By experiment, one obtains for Be (polycrystal, at 10000 nm, hot moulded, bright polish, 0.19 um rms roughness, in vacuum, 298 K) a reflectance of 97 %.

By experiment, one obtains for PdCuBiS3 (Pnma, at 546 nm, malyshevite, R2 polarisation) a reflectance of 33 %.

By experiment, one obtains for Ir (at 400 nm, native iridium, cubic, natural mineral, mean, may contain Os, Ru, Pt) a reflectance of 64 %.

Measurements on Au (at 400 nm, fcc) yield a reflectance of 39 %.

Measurements on Cu3AsS4 (at 1000 nm, enargite, unpolarised, mean over many grains, natural mineral) yield a reflectance of 25 %.

By experiment, one obtains for Bi3Te2S (P-3m1, at 640 nm, sulphotsumoite, R1, lower of two polarised values) a reflectance of 54 %.

By experiment, one obtains for GaP (at 20000 nm, polished surface) a reflectance of 18 %.

By experiment, one obtains for Al (film, at 600 nm, approximate average) a reflectance of 87 %.

By experiment, one obtains for NiAs2 (Pnnm, at 640 nm, rammelsbergite, R1, polished section) a reflectance of 56 %.

Measurements on FeS (at 589 nm, troilite) yield a reflectance of 37 %.

Measurements on Ag2FeSnS4 (I-42m, at 580 nm, hocartite, R2 polarisation; natural, some Zn on Fe site) yield a reflectance of 25 %.

Measurements on Ta (at 413 nm) yield a reflectance of 42 %.

By experiment, one obtains for FeSb2S4 (at 580 nm, berthierite, R2, polished section) a reflectance of 40 %.

Measurements on MgAl2O4 (at 625 nm, spinel, natural mineral, mean of measurements) yield a reflectance of 7.2 %.

Measurements on TiO2 (P42/mnm, at 420 nm, rutile, maximum) yield a reflectance of 26 %.

Measurements on CoS2 (cattierite, in air, visible light, rounded) yield a reflectance of 33 %.